Measured properties

BaGeS3 (orthorhombic) | measured | unit cell a = 5.73 Å, b = 6.71 Å, c = 13.82 Å
Li1.6PbTi2S5 (lithium-intercalated PbTi2S5, orthorhombic) | measured | unit cell a = 23.26 Å, b = 5.88 Å, c = 35.9 Å